Reported measurements

UNi2 (very weak ferromagnet) | measured | magnetic order ferromagnetic